[experimental] CsCl (Pm-3m, isothermal): bulk modulus = 18.2 GPa
[experimental] Bi (isothermal, 298 K): bulk modulus = 30.973 GPa
[experimental] RbCl (from single-crystal elastic constants, 210 K): bulk modulus = 17.6 GPa
[experimental] NaF (Fm-3m, rock salt, adiabatic, from single-crystal elastic constants, 300 K): bulk modulus = 48.2 GPa
[experimental] CaCO3 (calcite, isotropic polycrystal average): bulk modulus = 74.8 GPa
[experimental] TiC (Fm-3m, B1): bulk modulus = 240 GPa
[experimental] GaSb: bulk modulus = 56.4 GPa
[experimental] Y2Si2O7 (P21/c, ceramic, γ): bulk modulus = 112 GPa
[experimental] BaSO4 (barite, adiabatic, Voigt-Reuss-Hill average, 298 K): bulk modulus = 55 GPa
[experimental] W (Im-3m, bcc): bulk modulus = 338 GPa
[experimental] Mg2SiO4 (Pnma, forsterite): bulk modulus = 120 GPa
[experimental] TlCdF3 (Pm-3m, perovskite (cubic), adiabatic, 298 K): bulk modulus = 60.93 GPa
[experimental] Al2O3 (isothermal, isotropic average from single-crystal moduli, 800 K): bulk modulus = 237.7 GPa
[experimental] Xe (P63/mmc, hcp, high-pressure phase): bulk modulus = 4.3 GPa
[experimental] CaAl2Si2O8 (P-1, anorthite P-1, isothermal, K' fixed at 4, Al-Si order parameter 0.87): bulk modulus = 88 GPa
[experimental] SiO2 (amorphous, fused silica): bulk modulus = 36 GPa
[experimental] V (polycrystal, bcc): bulk modulus = 157 GPa
[experimental] Zr: bulk modulus = 91 GPa
[experimental] CaF2 (Fm-3m, fluorite, adiabatic, from single-crystal elastic constants, 295.5 K): bulk modulus = 84.7 GPa
[experimental] ZnS (F-43m, zincblende): bulk modulus = 75 GPa
[experimental] K (298 K): bulk modulus = 3.6 GPa
[experimental] Mg: bulk modulus = 35.6 GPa
[experimental] Rh: bulk modulus = 269 GPa
[experimental] Fe2SiO4 (Fd-3m, spinel, isothermal): bulk modulus = 197 GPa
[experimental] Gd (P63/mmc, hcp, 293 K): bulk modulus = 38.32 GPa
[experimental] CeBe13 (Fm-3c, NaZn13 type): bulk modulus = 88.5 GPa
[experimental] Be (P63/mmc, hcp, annealed, 298 K): bulk modulus = 110 GPa
[experimental] HgIn2Te4 (I-42m, defect stannite, 77 K or room temperature): bulk modulus = 29.9 GPa
[experimental] Nb2Be17 (hR19): bulk modulus = 141 GPa
[experimental] Ag (298 K): bulk modulus = 101.2 GPa
[experimental] SrO (powder, isothermal): bulk modulus = 90.6 GPa
[experimental] Ba: bulk modulus = 10.5 GPa